Laboratory data

[measured] Na4BeAlSi4O12Cl (I-4, at 589 nm, tugtupite, along c): refractive index = 1.502
[measured] Al5Sb3O14(OH)2 (C2/m, at 589 nm, bahianite, greatest principal value): refractive index = 1.92
[measured] Fe5(SO4)6(OH)2(H2O)20 (P-1, at 589 nm, copiapite, least principal value): refractive index = 1.509
[measured] SiO2 (at 589 nm, coesite): refractive index = 1.6
[measured] Ca3Cr2Si3O12 (at 589 nm, uvarovite, cubic): refractive index = 1.87
[measured] CaPb3Al2Si10O24(OH)6 (P63/mmc, at 589 nm, wickenburgite, along c): refractive index = 1.648
[measured] SiO2 (amorphous, film, thermal oxide grown on n-type 3C-SiC, 298 K): refractive index = 1.49
[measured] K2Mg(SO4)2(H2O)6 (at 656.3 nm, picromerite, least principal value): refractive index = 1.4585
[measured] ZnO (at 800 nm, along c): refractive index = 1.97
[measured] PbCl2 (Pnma, at 589 nm, C23, least principal value): refractive index = 2.1992
[measured] Al2O3 (mid-visible, 500-550 nm, bulk): refractive index = 1.8
[measured] K3Li2Nb5O15 (at 675 nm, in the basal plane, 298 K): refractive index = 2.2631
[measured] NaOCN (R3m, at 589 nm, F5_1 type, along c): refractive index = 1.627
[measured] Mg(NO3)2(H2O)6 (P21/c, at 589 nm, nitromagnesite, least principal value): refractive index = 1.34
[measured] CdTe (at 1000 nm): refractive index = 2.83
[measured] SiO2 (amorphous, at 894.35 nm, 293 K): refractive index = 1.4518